Laboratory data

composition	cohesive energy (experimental) [eV per atom]
OsS2	5.19
SiC (β (cubic))	6.34
Rb (heat of sublimation to atoms)	0.84
InAs (F-43m, zincblende)	3.15
C (graphite)	7.4
CdBr2	2.25
SiC (P63mc, 6H)	6.34
Al9Co2 (monoclinic, derived from measured formation enthalpy and elemental cohesive energies)	3.88